Experimental results

## Ba0.5Sr1.5Zn2Fe12O22
Experimental results
Néel temperature: 326 K

## FeO (Fm-3m, NaCl type)
Experimental results
Néel temperature: 198 K